composition	refractive index (measured)
Bi2OPO4OH (at 589 nm, middle principal value)	2.06
CuCl2(H2O)2 (Pmna, at 589 nm, eriochalcite, least principal value)	1.646
CuSO4 (at 589 nm, orthorhombic, least principal value)	1.724
SrSO4 (at 589 nm, middle principal value, 298 K)	1.624
CaCO3 (Pnma, at 589 nm, aragonite, vibration parallel to c, least principal value)	1.53
Ca3Si2O7 (at 589 nm, greatest principal value)	1.65
CsBr (at 5000 nm)	1.6679
Fe(SO4)Cl(H2O)6 (P21/c, at 589 nm, xitieshanite, greatest principal value)	1.628
Na6Mg(SO4)4 (P21/c, at 589 nm, vanthoffite, least principal value)	1.485
S (at 671 nm, α, orthorhombic, greatest principal value)	2.2158
MnTiO3 (at 589 nm, least principal value)	2.21
InP (at 248 nm)	2.13
Al2O3 (R-3c, at 589 nm, corundum, natural yellow sapphire, Ceylon, in the basal plane)	1.769
KAl3Si3O10(OH)2 (at 589 nm, muscovite, greatest principal value)	1.5993
LiYF4 (at 1053 nm, doped with 1 at.% Nd, in the basal plane, 298 K)	1.4481
BaMgF4 (at 1064.2 nm, middle principal value, 298 K)	1.4604